compound & method & static permittivity \\
\hline
BeO (ceramic, at 1 MHz, 99.5% BeO, 2.85 g/cm3, 298 K) & experiment & 6.7 \\
Bi1.5Zn0.92Nb1.5O6.92 (ceramic, at microwave (GHz) frequency) & experiment & 126.2 \\
KCl (at audio frequency, 293 K) & experiment & 5.03 \\
KNbO3 (perovskite, along c, 298 K) & experiment & 35 \\
MgO (Fm-3m, periclase, at 100 Hz to 100 MHz, 298 K) & experiment & 9.7 \\
BaZrO3 (ceramic, at 1 MHz) & experiment & 43 \\
K1.2Li0.8Nb2O6 (unclamped, along a) & experiment & 309 \\
FeCO3 (powder, siderite, average value, mineral powder) & experiment & 6.78 \\
Sm0.1Y0.9TiNbO6 (ceramic, microwave frequency (GHz)) & experiment & 19 \\
Ba4(Nd0.8Bi0.2)9.3333Ti18O54 (ceramic, microwave frequency) & experiment & 92.4 \\
Bi2O3 (film, anodic oxide, dynamic (not steady-state) dielectric constant) & experiment & 62 \\
KCl (sylvite) & experiment & 5.03 \\
PbNi0.1667Nb0.3333Ti0.345Zr0.155O3 (ceramic, constant stress, near morphotropic phase boundary) & experiment & 7000 \\
SrTiO3 (polycrystal, at 1 MHz, 298 K) & experiment & 174 \\
NaF & experiment & 5.3 \\
BeO (ceramic, sintered, specific gravity 2.90, at 10 GHz, 298 K) & experiment & 6.7 \\